Laboratory data

In2O3 (cubic) | measured | temperature slope of the gap -0.77 meV/K